Experimental results

Pd0.8Ni0.2 (for T) was studied experimentally, and its diffusion prefactor D0 equals 0.0034 cm²/s. As measured, Hf (α (hexagonal), for Hf, in the basal plane, 1538 to 1883 K) is found to have a diffusion prefactor D0 of 0.28 cm²/s. As measured, KAlSi3O8 (orthoclase, Or94 composition, for Na, 773 to 1073 K) is found to have a diffusion prefactor D0 of 8.9 cm²/s. As measured, Fe (α, 1954 measurement, for N) is found to have a diffusion prefactor D0 of 0.0066 cm²/s. As measured, Si (for Sb) is found to have a diffusion prefactor D0 of 0.2 cm²/s. As measured, Pt (Fm-3m, fcc, for Pt) is found to have a diffusion prefactor D0 of 0.22 cm²/s. Si (for As) was studied experimentally, and its diffusion prefactor D0 equals 69.6 cm²/s. As measured, Zr (polycrystal, β, second of two listed Arrhenius terms, for Mo, 1173 to 1908 K) is found to have a diffusion prefactor D0 of 2.63 cm²/s. Si (intrinsic Si, singly positive vacancy component, for Si) was studied experimentally, and its diffusion prefactor D0 equals 1180 cm²/s. As measured, V (bcc, for C) is found to have a diffusion prefactor D0 of 0.0049 cm²/s. As measured, LiF (for F) is found to have a diffusion prefactor D0 of 74 cm²/s. As measured, TiO2 (for O, 1223 to 1673 K) is found to have a diffusion prefactor D0 of 0.017 cm²/s. As measured, LiGa (β, 50 atom% Li, from NMR jump time assuming vacancy mechanism, for Li) is found to have a diffusion prefactor D0 of 5.1e-06 cm²/s. AuAg (tracer self-diffusion in alloy of approximately 1:1 composition, for Ag) was studied experimentally, and its diffusion prefactor D0 equals 0.3 cm²/s. Ca (for Ni, 823 to 1073 K) was studied experimentally, and its diffusion prefactor D0 equals 1e-06 cm²/s. Nb (for Cr, 1220 to 1766 K) was studied experimentally, and its diffusion prefactor D0 equals 0.13 cm²/s.